- MgAl2O4 (adiabatic, isotropic average from single-crystal moduli, 1000 K): bulk modulus (lab-measured) 191.3 GPa
- Mg0.88Fe0.12SiO3 (powder, orthorhombic perovskite): bulk modulus (lab-measured) 266 GPa
- SiC (ceramic, hot-pressed with AlN sintering aid): bulk modulus (lab-measured) 226.5 GPa
- WC (P-6m2, WC-type (Bh), given as compressive modulus): bulk modulus (lab-measured) 384 GPa
- CsGa(SeO4)2(H2O)12 (alum, from single-crystal elastic constants, 298 K): bulk modulus (lab-measured) 16 GPa
- Fe (from single-crystal elastic constants, 373 K): bulk modulus (lab-measured) 162 GPa
- BAs (F-43m, zincblende): bulk modulus (lab-measured) 142 GPa
- Sc (hcp, 298 K): bulk modulus (lab-measured) 58.4 GPa